Measured properties

TaAl3 (tetragonal) | lab-measured | microindentation hardness 260 kgf/mm²
MoB (β) | lab-measured | microindentation hardness 1200 kgf/mm²